## TiC
Measured results
Knoop hardness: 2800 kgf/mm²

## Ca2La8(SiO4)6O2 (oxyapatite, 200 g load)
Measured results
Knoop hardness: 857 kgf/mm²

## CaCO3 (R-3c, calcite, 0.1 kgf load)
Measured results
Knoop hardness: 131 kgf/mm²

## MgO (ceramic, Irtran-5, pressure-sintered)
Measured results
Knoop hardness: 640 kgf/mm²